Measured properties

Experiments find that CuNH4MoS4 (I-4, powder, tetragonal) has a density of 2.94 g/cm³. Experiments find that HfSi has a density of 10.28 g/cm³. Experiment gives CdPr2S4 (I-43d, Th3P4 type) a density of 5.36 g/cm³. Experiment gives BiOBr (tetragonal, 288 K) a density of 8.082 g/cm³.